{"formula": "LiTbF4 (along c)", "source": "experimental", "saturation moment per atom [μB]": 1.48}
{"formula": "Tb0.4Gd0.6Al2 (4.2 K)", "source": "experimental", "saturation moment per atom [μB]": 2.52}
{"formula": "Co2CrAl (Pm-3m, film, B2, epitaxial (001) on MgO, grown at 800 K)", "source": "experimental", "saturation moment per atom [μB]": 0.25}
{"formula": "Nd2Fe17N2.3 (R-3m, Th2Zn17 type, 4.2 K)", "source": "experimental", "saturation moment per atom [μB]": 1.94}
{"formula": "Ni49Mn31Ga20 (5 K)", "source": "experimental", "saturation moment per atom [μB]": 0.853}
{"formula": "NpMn2 (polycrystal, Laves phase, extrapolated to saturation, 5 K)", "source": "experimental", "saturation moment per atom [μB]": 0.133}
{"formula": "GdNi3 (probably not fully saturated)", "source": "experimental", "saturation moment per atom [μB]": 1.64}
{"formula": "La0.85Sr0.15MnO3 (perovskite, approximate value, maximum of the Sr-doping series)", "source": "experimental", "saturation moment per atom [μB]": 0.84}
{"formula": "Tb0.8Dy0.2Al2 (4.2 K)", "source": "experimental", "saturation moment per atom [μB]": 2.84}
{"formula": "Fe (from saturation magnetisation, given as unpaired spins per atom)", "source": "experimental", "saturation moment per atom [μB]": 2.22}
{"formula": "Dy3Co11B4 (P6/mmm)", "source": "experimental", "saturation moment per atom [μB]": 1.08}
{"formula": "Mg0.71Fe2.21O4 (spinel, ionic distribution with lower magnetisation, 0 K)", "source": "experimental", "saturation moment per atom [μB]": 0.27}